Measured properties

formula, source, refractive index
"Li2CO3 (C2/c, at 589 nm, monoclinic, greatest principal value)", experimental, 1.572